Experimental results

compound	unit cell (lab-measured)
Fe(OH)1.5Cl0.5 (α, CdI2 type)	a = 3.32 Å, c = 5.52 Å
MnB4 (monoclinic)	a = 5.5 Å, b = 5.37 Å, c = 2.95 Å
CaCu5 (P6/mmm, D2d)	a = 5.09 Å, c = 4.09 Å
Pd3V (face-centred tetragonal)	a = 3.84 Å, c = 3.85 Å
TaC0.38 (β, hexagonal)	a = 3.1 Å, c = 4.94 Å
Yb2O3 (cubic)	a = 10.41 Å
Bi0.98Sm0.02Fe0.98Mn0.02O3 (R3c, film, hexagonal axes, nominal composition, coexisting with Pnma phase)	a = 5.58 Å, c = 13.7 Å
H2 (hexagonal, solid obtained by cooling)	a = 3.75 Å
LiCoO2 (R-3m, α-NaFeO2 type)	a = 2.82 Å, c = 14.07 Å
LaAl4 (I4/mmm, D1_3)	a = 4.48 Å
Nb2Be17 (R-3m, Th2Zn17 type)	a = 7.41 Å, c = 10.84 Å
MnNi (P4/mmm, CuAu I type (L1_0), primitive tetragonal cell)	a = 2.63 Å
BaTi0.92Ce0.08O3 (Pm-3m, ceramic, cubic perovskite)	a = 4.04 Å
Bi2Sr2CaCu2O8 (2212 layered perovskite, Sr-rich, about Sr2.2Ca0.8)	c = 30.9 Å
CuI (P63mc, β (wurtzite), high-temperature phase, stable 402-440 C)	a = 4.31 Å
Ba0.98Sr0.02TiO3 (ceramic, tetragonal)	a = 3.99 Å, c = 4.02 Å
(ZnS)0.931(CuAlS2)0.069 (F-43m, zincblende)	a = 5.4 Å
CrAl2S4 (Fd-3m, spinel)	a = 9.9 Å
Sm2S3 (I-43d, γ, Th3P4-defect structure)	a = 8.45 Å
MgSO4(H2O)7 (epsomite)	a = 11.86 Å, b = 11.99 Å, c = 6.85 Å
Fe (Fm-3m, γ, fcc, high-temperature phase)	a = 3.66 Å
BaNd2S4 (I-43d, Th3P4 type, high-temperature phase)	a = 8.79 Å
In2Te3 (I4mm, α, tetragonal CaF2 superstructure)	a = 13.08 Å, c = 6.17 Å
KFe11O17 (D5_6)	a = 5.93 Å, c = 23.73 Å